compound, source, static permittivity
"Ba4(Sm0.7Bi0.3)9.333Ti18O54 (ceramic, microwave frequency)", experimental, 103.3
"Mg2SiO4 (ceramic, forsterite, microwave frequency, sintered at 1450 C)", experimental, 6.8
"AlN (film, at 10 kHz, along c)", experimental, 10.3
"LiNbO3 (perpendicular to polar axis, in the basal plane, 300 K)", experimental, 75
"LiTaO3 (unclamped (constant stress), along c)", experimental, 43.4
"Bi6Zn2Nb4O21 (ceramic, orthorhombic, at 3.5 GHz, 298 K)", experimental, 80
ZnS (300 K), experimental, 8.3
"Ca2Ti2O6 (film, pyrochlore, approximate, roughly constant up to 700 K, 298 K)", experimental, 100